composition, source, shear modulus [GPa]
"KCl (polycrystal, cubic, polycrystal average from single-crystal data, 293 K)", measured, 10
Ta, measured, 61.78
"Cu0.736Zn0.264 (polycrystal, cold drawn, 298 K)", measured, 36.3
"KMnF3 (Pm-3m, cubic perovskite, Hill average of single-crystal elastic constants, 298 K)", measured, 30.96
"GaAs (along [100], 300 K)", measured, 32.6
"CaO (Fm-3m, lime, Hill average from single-crystal moduli, 298 K)", measured, 81.2
"Al (polycrystal, rolled)", measured, 24
Gd (low reliability), measured, 22.3
"MgAl2O4 (spinel, isotropic polycrystalline average)", measured, 116.1
Cu50Zr50 (amorphous), measured, 31.3
"Ba6Gd2Al4O15 (ceramic, about 95% dense ceramic, 298 K)", measured, 48.3
Pb (approximate or average value), measured, 5.4